Values from experiment

According to lab measurements, HCl (cubic) has a unit cell of a = 5.45 Å.
According to lab measurements, Sm3Te4 (I-43d, Th3P4 type) has a unit cell of a = 9.506 Å.
In the laboratory, H3PO4 (monoclinic, 298 K) shows a unit cell of b = 4.84 Å.
In the laboratory, LiCoPO4 (Pn2_1a, hydrothermally synthesised) shows a unit cell of a = 10.023 Å, b = 6.724 Å, c = 4.963 Å.
In the laboratory, CaBa(CO3)2 (alstonite, triclinic true supercell, all angles 90 deg) shows a unit cell of a = 30.14 Å, b = 17.4 Å, c = 6.12 Å.
In the laboratory, Ta5Si3 (T2, tetragonal) shows a unit cell of c = 11.864 Å.
According to lab measurements, LaAl4 (I4/mmm, D1_3) has a unit cell of a = 4.48 Å.
In the laboratory, RbLiS (P4/nmm, anti-PbFCl) shows a unit cell of a = 4.429 Å, c = 7.236 Å.
According to lab measurements, NaLaSe2 (R-3m, NaFeO2 type) has a unit cell of a = 4.348 Å, c = 20.79 Å.
According to lab measurements, VO2 (P42/mnm, rutile, 453 K) has a unit cell of a = 4.53 Å, c = 2.869 Å.
In the laboratory, ZrO2 (tetragonal) shows a unit cell of a = 3.64 Å, c = 5.27 Å.
According to lab measurements, OsSbTe (arsenopyrite type, 298 K) has a unit cell of a = 6.57 Å, b = 6.62 Å, c = 6.66 Å.
In the laboratory, FeSi (P213, powder, B20, mechanically alloyed, formed alongside B2 Fe(Al,Si)) shows a unit cell of a = 4.49 Å.
According to lab measurements, KFe3AlSi3O10(OH)2 (annite-1M, 298 K) has a unit cell of a = 5.39 Å, b = 9.32 Å, c = 10.27 Å.
In the laboratory, BaCdGeS4 (orthorhombic, a and b axes interchanged setting) shows a unit cell of a = 21.69 Å, b = 21.25 Å, c = 12.78 Å.
In the laboratory, Be12Ti (I4/mmm, D2b, alternative cell to larger D2a cell) shows a unit cell of a = 7.35 Å, c = 4.19 Å.
According to lab measurements, BaAl2O4 (hexagonal, subcell; superstructure doubles a) has a unit cell of a = 5.227 Å.
In the laboratory, SiP2 (SiP2(r), GeAs2 type) shows a unit cell of b = 10.09 Å.
According to lab measurements, Ba2CdCoGa2F14 (BaMnGaF7 type) has a unit cell of a = 13.736 Å, b = 5.316 Å, c = 14.69 Å.
According to lab measurements, K2Te(S2O3)2 (monoclinic) has a unit cell of a = 11.2 Å, b = 5.54 Å, c = 16.6 Å.
According to lab measurements, Mg (hcp, 298 K) has a unit cell of a = 3.209 Å, c = 5.211 Å.
According to lab measurements, NdP5O14 has a unit cell of a = 8.75 Å, b = 8.99 Å, c = 13 Å.
In the laboratory, CsMnF3 (P63/mmc, hexagonal BaTiO3 type (CsMnF3 I)) shows a unit cell of a = 6.213 Å.
According to lab measurements, NaYF4 (P-6, hexagonal) has a unit cell of a = 5.969 Å, c = 3.525 Å.